Measured properties

Experiment gives CdS (at 600 nm, hexagonal 6mm, in the basal plane) a refractive index of 2.493.
Experiments find that CuGaSe2 (at 1000 nm, tetragonal, in the basal plane) has a refractive index of 2.8358.
Experiments find that InAs (at 517 nm) has a refractive index of 4.56.
Experiments find that Na4SnBe2(Si3O9)2(H2O)2 (C2/c, at 589 nm, sorensenite, middle principal value) has a refractive index of 1.581.
Experiments find that SnO2 (film, at 300 nm, approximate, undoped, hydrolysis-deposited) has a refractive index of 2.2.
Experiment gives Cu(UO2)2(PO4)2(H2O)8 (at 650 nm, torbernite, air dried to 8 H2O, in the basal plane) a refractive index of 1.618.
Experiment gives Gd2SiO5 (at 440 nm, Ce-activated) a refractive index of 1.85.
Experiments find that PbWO4 (at 589 nm, monoclinic, middle principal value) has a refractive index of 2.27.
Experiment gives SiO2 (at 589 nm, quartz, greatest principal value, 293 K) a refractive index of 1.553.
Experiment gives Ag (at 400 nm, 298 K) a refractive index of 0.17.
Experiments find that Ca0.45Fe1.92Mg0.60Mn0.03Al2Si3O12 (Ia-3d, at 589 nm, garnet, natural garnet, composition from end-member percentages) has a refractive index of 1.788.
Experiments find that NH4H2PO4 (at 450 nm, along c) has a refractive index of 1.487.